Measured properties

## Po (α, 293 K)
Measured results
density: 9.3 g/cm³